Values from experiment

Researchers measured As2Se3 (amorphous) and found that its thermal conductivity is 0.205 W/(m K).

When Tb (polycrystal, 150 K) is measured, the thermal conductivity is 12 W/(m K).

Researchers measured Cu (oxygen-free copper) and found that its thermal conductivity is 390 W/(m K).

Researchers measured Mg (99.97% pure, 373 K) and found that its thermal conductivity is 167 W/(m K).

When Ne (solid, 10 K) is measured, the thermal conductivity is 0.8 W/(m K).

When Ne (solid, 20 K) is measured, the thermal conductivity is 0.37 W/(m K).

Researchers measured Bi2Te3 (approximate, 298 K) and found that its thermal conductivity is 1.5 W/(m K).

Researchers measured Ge (n-type doped, substrate measured beneath Ge:Mn film, 280 K) and found that its thermal conductivity is 70.1 W/(m K).

Researchers measured CuInSe2 (I-42d, chalcopyrite, 298 K) and found that its thermal conductivity is 2.9 W/(m K).

When Cu3SbSe3 (polycrystal, spark plasma sintered, 80 nm grains, 550 K) is measured, the thermal conductivity is 0.26 W/(m K).

When C (Fd-3m, diamond, undoped, 298 K) is measured, the thermal conductivity is 2000 W/(m K).

Researchers measured NbC (cubic, 293 K) and found that its thermal conductivity is 14.24 W/(m K).

When Cu (273 K) is measured, the thermal conductivity is 404 W/(m K).

When Ge0.95Mn0.05Te (2e+21 carriers per cm³, approximate, read from a figure, 100 K) is measured, the thermal conductivity is 3.5 W/(m K).

Researchers measured K (300 K) and found that its thermal conductivity is 102.5 W/(m K).

Researchers measured BN (film, cross-plane, 0.5-2.0 um sputtered film on silicon) and found that its thermal conductivity is 0.32 W/(m K).

Researchers measured Ti (α, hcp) and found that its thermal conductivity is 17.16 W/(m K).

Researchers measured C (monolayer, graphene, suspended, CVD-grown, in the basal plane, 500 K) and found that its thermal conductivity is 1400 W/(m K).

Researchers measured Mo (298 K) and found that its thermal conductivity is 140 W/(m K).

Researchers measured Ni (smoothed by polynomial fit, 298 K) and found that its thermal conductivity is 91.088 W/(m K).

When PbTe (cubic, lattice part, 750 K) is measured, the thermal conductivity is 0.8 W/(m K).

Researchers measured Al2O3 (ceramic, corrected to zero porosity, 873 K) and found that its thermal conductivity is 9.125 W/(m K).

Researchers measured TiC and found that its thermal conductivity is 36 W/(m K).

When LiF (Fm-3m, 1000 K) is measured, the thermal conductivity is 3.5 W/(m K).

Researchers measured TiO2 (polycrystal, 300 K) and found that its thermal conductivity is 8.39 W/(m K).

Researchers measured Cr7C3 (film, CVD coating) and found that its thermal conductivity is 11 W/(m K).

Researchers measured Ag (473 K) and found that its thermal conductivity is 412 W/(m K).

Researchers measured Mo (2600 K) and found that its thermal conductivity is 93.3 W/(m K).

Researchers measured Cr2N (P63/mmc, Fe2N type) and found that its thermal conductivity is 22.5 W/(m K).

Researchers measured Nb (smoothed by polynomial fit, 298 K) and found that its thermal conductivity is 53.721 W/(m K).

When Pb (chemical lead, 298 K) is measured, the thermal conductivity is 35 W/(m K).

Researchers measured Bi2Te3 (p-type) and found that its thermal conductivity is 1.45 W/(m K).